Values from experiment

## U
Measured results
Poisson's ratio: 0.25

## ZrSiO4 (I41/amd, zircon, Hill average from single-crystal elastic constants, 298 K)
Measured results
Poisson's ratio: 0.294

## NaBr (polycrystal, cubic, 293 K)
Measured results
Poisson's ratio: 0.26

## TiC
Measured results
Poisson's ratio: 0.185

## Au ((100) face, in-plane ratio, from elastic compliances, along [100])
Measured results
Poisson's ratio: 0.459

## Be
Measured results
Poisson's ratio: 0.075

## SiC (F-43m, polycrystal, 3C, CVD, commercial PureSiC grade, 298 K)
Measured results
Poisson's ratio: 0.21

## ZnS (sphalerite, isotropic polycrystal average)
Measured results
Poisson's ratio: 0.31